compound	heat of fusion (lab-measured) [kJ/mol]
LiF	25.94
POF3	15.06
Zn	7.113
H3PO3	12.84
K2CrO4	28.9
Rb2CO3	30
C (graphite, at triple point)	117
MgCl2 (enthalpy term of linear free energy of melting)	43.1
Al (Fm-3m, fcc)	10.7
MnCl2	37.65
Cd	5.782
Na2SO4	24.27